Measured properties

In the laboratory, AlN (P63mc, wurtzite) shows a Vickers hardness of 18 GPa.

In the laboratory, Ta2B (tetragonal) shows a Vickers hardness of 24.3 GPa.

In the laboratory, GaAs ((100) face, 50 g load, doped) shows a Vickers hardness of 6.9 GPa.

According to lab measurements, Al2SiO4F2 (topaz, microhardness) has a Vickers hardness of 14.3 GPa.

In the laboratory, Si3N4 (P31c, (1-100) face, α, prismatic plane, 1673 K) shows a Vickers hardness of 22 GPa.

In the laboratory, Mn3N2 (polycrystal, 9.8 N load, about 97% dense) shows a Vickers hardness of 9.9 GPa.

In the laboratory, MgO (polycrystal, minimum versus grain size, 30 um grains, 0.1 kg load, 298 K) shows a Vickers hardness of 9.2 GPa.

In the laboratory, CdTe (25 g load) shows a Vickers hardness of 0.46 GPa.

In the laboratory, Y2Si2O7 (γ) shows a Vickers hardness of 6.2 GPa.

According to lab measurements, WC (hexagonal, approximate, 1300 K) has a Vickers hardness of 12 GPa.

In the laboratory, ZnO (ceramic) shows a Vickers hardness of 3.6 GPa.

According to lab measurements, TiC (Fm-3m, (001) face, rocksalt, along [110], 298 K) has a Vickers hardness of 28.62 GPa.

According to lab measurements, MgO (Fm-3m, (110) face, rock-salt) has a Vickers hardness of 9.7 GPa.

In the laboratory, Mo2Ti2AlC3 (polycrystal, hot-pressed, 99% dense) shows a Vickers hardness of 4.81 GPa.

In the laboratory, CeB6 shows a Vickers hardness of 30 GPa.

According to lab measurements, Si (175 g load) has a Vickers hardness of 11.7 GPa.